Measured properties

composition, source, density [g/cm³]
"GeO2 (P42/mnm, argutite, from X-ray cell)", measured, 6.28
"Ru (hcp, 293 K)", measured, 12.41
"Si3N4 (ceramic, sintered, 296 K)", measured, 3.18
Zn (given as specific gravity), measured, 7.13
"ZnS (zincblende, 300 K)", measured, 4.11
"HfBr4 (cubic, 298 K)", measured, 4.9
Cr(OH)3, measured, 2.9
NaBrO3, measured, 3.3
TlTbSe2 (monoclinic), measured, 7.22
PtAl2, measured, 7.963
CaMoO4, measured, 4.28
"YC2 (I4/mmm, tetragonal, CaC2 type)", measured, 4.58
"CaSiO3 (wollastonite, triclinic)", measured, 2.84
CsNO3 (293 K), measured, 3.6432
Ce4O4Se3 (directly measured density), measured, 6.29
"CdSiO3 (orthorhombic, 298 K)", measured, 4.93
"ZrC0.40N0.50 (Fm-3m, polycrystal, NaCl type)", measured, 6.902
"Cd6V2Se5O21 (monoclinic, calculated from X-ray cell)", measured, 5.064
PbMoO4, measured, 6.75
"La3Ge2S8I (monoclinic, from X-ray cell)", measured, 4.467
"CaCO3 (R-3c, calcite, specific gravity of mineral)", measured, 2.71
NdS (cubic), measured, 6.24
Cu2SnS3 (tetragonal), measured, 4.71
"FeAsO4(H2O)2 (scorodite, natural mineral, typical average)", measured, 3.27
Zn, measured, 7.139
"NaCl (Fm-3m, halite, mineral specific gravity)", measured, 2.14
Co (293 K), measured, 8.93
K2O2, measured, 2.4
BeAlSiO4(OH) (euclase), measured, 3
Ge (at STP), measured, 5.36
H2O (ice XI), measured, 0.934
Ag4MnSb2S6 (samsonite), measured, 5.51